compound & method & saturation magnetostriction [10⁻⁶] \\
\hline
Ni95.3Co0.7V3.5 (polycrystal, 290 K) & experiment & -16 \\
Fe0.808Ni0.192 (polycrystal, 20 wt% Ni) & experiment & 35 \\